composition, source, band gap [eV]
"Si (indirect, low temperature)", measured, 1.2
"GaAs (unstrained, optical measurement)", measured, 1.4
Pb10Ag3Sb11S28, measured, 1.4
AlP, measured, 2.5
"SiC (R3m, 15R, excitonic gap, 4 K)", measured, 3.0
"GaN (P63mc, wurtzite, bulk, uncertainty 0.3 eV, low-loss EELS)", measured, 3.4
InSb (direct), measured, 0.2
"SiC (P63mc, 6H, indirect, exciton gap)", measured, 3.0
"GaSb (direct, 80 K)", measured, 0.8
"SnSe (Pnma, B29)", measured, 0.9
S (0 K), measured, 3.6
"SrTiO3 (Pm-3m, cubic perovskite)", measured, 3.1
SiO2 (gate oxide), measured, 9.0
BaTiO3 (perovskite), measured, 3.3
"RuP4 (P-1, powder, h, triclinic, thermal gap, twice the resistivity activation energy, resistivity vs temperature, 400 to 550 K)", measured, 0.6
"AgIn3Te5 (F-43m, sphalerite)", measured, 1.1
Al0.15Ga0.85As, measured, 1.6
Bi2MoO6 (photocatalyst sample), measured, 2.6
BiOBr (pristine photocatalyst), measured, 2.7
"Cu2Se (Fm-3m, fluorite, direct, uncertain, 300 K)", measured, 1.2
TiO2 (298 K), measured, 3.0
BiOI, measured, 1.8
"SiC (P63mc, 6H)", measured, 2.9
"Bi2O3 (γ, indirect)", measured, 2.7
SiSe2, measured, 2.4
"Cu2ZnSiSe4 (Pc, wurtz-kesterite, direct)", measured, 2.2
"NaTaO3 (perovskite, doped with 5% Bi)", measured, 3.5
As2Se3 (P21/c), measured, 1.9
"CdS (P63mc, wurtzite, direct, 300 K)", measured, 2.3
"InN (P63mc, wurtzite, 300 K)", measured, 0.6
"WS2 (indirect, bulk)", measured, 1.4
Sc2O3 (approximate), measured, 6.0